Experiments find that TlBr (298 K) has a formation enthalpy of -172.7 kJ/mol. Experiments find that CuO (298 K) has a formation enthalpy of -160 kJ/mol. Experiments find that SnBi2Te4 (298 K) has a formation enthalpy of -170.5 kJ/mol. Experiments find that Li22Si5 has a formation enthalpy of -735 kJ/mol. Experiment gives Cr3Si (298 K) a formation enthalpy of -113 kJ/mol. Experiment gives Mo2C (β, L'3, 298 K) a formation enthalpy of -49 kJ/mol. Experiment gives ZrBr3 a formation enthalpy of -636 kJ/mol. Experiment gives Ce(NO3)3 (298 K) a formation enthalpy of -1225.9 kJ/mol. Experiment gives Ag2Se (α, from 1187-1305 K vapour pressures, 298 K) a formation enthalpy of -40.9 kJ/mol. Experiment gives CuZn (β', 298 K) a formation enthalpy of -23.45 kJ/mol. Experiments find that ZrC (298 K) has a formation enthalpy of -195.9 kJ/mol. Experiment gives Cr2(SO4)3(H2O)18 (298 K) a formation enthalpy of -8340 kJ/mol.